[experimental] Co(OH)3 (298 K): formation enthalpy = -177 kcal/mol
[experimental] MgTe (298 K): formation enthalpy = -50 kcal/mol